UAl2Si2
Band gap: 0 eV

chromium disilicide
Band gap: 0.35 eV

Li2CdSiS4
Band gap: 3.76 eV

Ce5Si3
Band gap: 0 eV